Reported measurements

compound, source, unit cell
CuSeO3(H2O)2 (chalcomenite), experimental, "a = 6.666 Å, b = 9.169 Å, c = 7.373 Å"
"ErNi4Au (F-43m, powder, MgSnCu4 type)", experimental, a = 6.993 Å
"Nd2S3 (I-43d, γ, Th3P4-defect structure)", experimental, a = 8.533 Å
CoP (orthorhombic), experimental, "a = 5.599 Å, b = 5.076 Å, c = 3.28 Å"
"GdH3 (fcc, high-pressure phase, extrapolated to ambient pressure)", experimental, a = 5.36 Å
"EuCl2 (powder, PbCl2 type, Pbnm setting, 298 K)", experimental, c = 4.511 Å
ZnSe (300 K), experimental, a = 5.671 Å
"Bi2Fe4O9 (ceramic, phase in multiphase sample milled 5 h and sintered at 850 °C)", experimental, "a = 7.965 Å, b = 8.437 Å, c = 5.997 Å"
Cd4GeS6 (monoclinic), experimental, b = 7.084 Å
"Cr2Ti (Fd-3m, C15 Cu2Mg type, low-temperature phase)", experimental, a = 6.943 Å
Bi2Te3, experimental, a = 4.38 Å
"Ti2O (P-3m1, anti-CdI2 type, 298 K)", experimental, a = 2.96 Å
"Nb2O5 (T (orthorhombic), 298 K)", experimental, a = 6.175 Å
Ho (hexagonal), experimental, "a = 3.58 Å, c = 5.62 Å"
"Cu2(UO2)2(VO4)2(OH)2(H2O)6 (sengierite, natural mineral)", experimental, "a = 10.62 Å, b = 8.1 Å, c = 10.11 Å"
"Sc2CrIr5B2 (P4/mbm, Ti3Co5B2 type, 298 K)", experimental, "a = 9.373 Å, c = 3.064 Å"
InAs0.8Sb0.2 (melt-grown and zone refined), experimental, a = 6.13 Å
"Tl3PMo12O40(H2O)4 (Pn-3m, Keggin structure type A, cubic)", experimental, a = 11.62 Å
TiN (cubic), experimental, a = 4.23 Å
Fe2MgO4 (spinel), experimental, a = 8.383 Å
"Sr4Sn2Se9 (orthorhombic, 200 K)", experimental, "a = 11.973 Å, b = 16.12 Å, c = 8.594 Å"
"Tl0.6Pb0.2Bi0.2Sr1.8Ba0.2Ca2Cu3O9 (P4/mmm, ceramic, Tl-1223, approximate, nominal composition)", experimental, "a = 3.82 Å, c = 15.3 Å"
Ca3Al2Si3O12 (tetragonal), experimental, "a = 9.943 Å, c = 7.332 Å"
"Mn4Si7 (P-4c2, polycrystal, tetragonal)", experimental, "a = 5.525 Å, c = 17.489 Å"
"Fe2.73Al0.27O4 (Fd-3m, powder, spinel, crystallite size 320 nm)", experimental, a = 8.367 Å
"GdAlO3 (perovskite, cubic or pseudocubic cell)", experimental, a = 3.71 Å
"EuFCl (P4/nmm, PbFCl type)", experimental, c = 6.945 Å
Fe0.910O, experimental, a = 4.282 Å
Zn(OH)2 (ashoverite (tetragonal)), experimental, "a = 6.825 Å, c = 33.36 Å"
"SiO2 (P41212, α-cristobalite, 298 K)", experimental, "a = 4.972 Å, c = 6.922 Å"
"BiFe0.98Mn0.02O3 (film, Pnma, on 40 nm Sr2Bi4Ti5O18 buffer, minority phase with R3c)", experimental, "a = 5.613 Å, b = 15.718 Å, c = 11.118 Å"
"P (black (A16 orthorhombic), 298 K)", experimental, "a = 3.32 Å, b = 4.39 Å, c = 10.52 Å"